Measurements on Pb (printed as electrical conductivity, 273 K) yield a resistivity of 19 μΩ cm.
By experiment, one obtains for V2O3 (high-temperature metallic phase, along c, 273 K) a resistivity of 560 μΩ cm.
Measurements on Y (electrical conductivity) yield a resistivity of 60 μΩ cm.
Measurements on Sn (β, 293 K) yield a resistivity of 13 μΩ cm.
By experiment, one obtains for Fe (commercial ingot 99.95 wt% Fe, 298 K) a resistivity of 10 μΩ cm.
By experiment, one obtains for Fe0.612Ni0.388 (273 K) a resistivity of 54 μΩ cm.
Measurements on Mn (β, ideal resistivity, impurity part subtracted, 273.15 K) yield a resistivity of 91 μΩ cm.
Measurements on As (polycrystal, 78.2 K) yield a resistivity of 5.5 μΩ cm.